composition	quadrupole splitting (experimental) [mm/s]
MgFeSiO4 (Pnma, powder, olivine, Fe2+ at M1, annealed at 500 C, for Fe, 573 K)	2.15
Pd67Fe13P20 (amorphous, for Fe)	0.88
FeO(OH) (feroxyhite (delta'), for Fe, 298 K)	0.69
NaFeF4 (for Fe, 293 K)	0.685
Ca3Fe2Si3O12 (Ia-3d, garnet, octahedral Fe3+, for Fe, 298 K)	0.55
KFeF4 (magnetically ordered state, from Zeeman lines, for Fe, 90 K)	1.47
Ca0.2Fe1.9Mg0.1Si3.6Al0.4O10(OH)2 (smectite, octahedral Fe3+, 35% of area, for Fe, 298 K)	0.65
As2Se3 (Sn impurity probe, for Sn, 80 K)	0.65
FePO4(H2O)2 (strengite, Fe3+, second sample, doublet of 65% area, for Fe)	0.3
Zn0.93Fe0.07O (P63mc, powder, zincite, as-milled, nominal composition, for Fe, 298 K)	0.67